Measurements on Ti1.023S2 (P-3m1, CdI2 type, X-ray density) yield a density of 3.28 g/cm³. By experiment, one obtains for MgB2O4(H2O)3 (pinnoite) a density of 2.2 g/cm³. Measurements on PbSnS2 (teallite, specific gravity of natural mineral) yield a density of 6.36 g/cm³. By experiment, one obtains for Sm (rhombohedral, 293 K) a density of 7.49 g/cm³. By experiment, one obtains for TiS a density of 4.57 g/cm³. Measurements on CaMn(SiO4)(OH) (P212121, mozartite, measured specific gravity) yield a density of 3.63 g/cm³. By experiment, one obtains for Na3AlF6 (cryolite, monoclinic, specific gravity) a density of 2.97 g/cm³. By experiment, one obtains for Sn (I41/amd, film, white tin, 99% of bulk density, film 0.5-1.1 um thick) a density of 7.2 g/cm³. By experiment, one obtains for Mg(OH)2 (brucite, printed as specific gravity) a density of 2.4 g/cm³. By experiment, one obtains for Ni0.779Fe0.149Cu0.047Mo0.025 (4Mo-5Cu-77Ni-Fe wt%) a density of 8.74 g/cm³. By experiment, one obtains for BAsO4 (high-pressure trigonal, quartz type, calculated from X-ray cell) a density of 4.004 g/cm³. By experiment, one obtains for CeSi2 (tetragonal, theoretical density) a density of 5.45 g/cm³.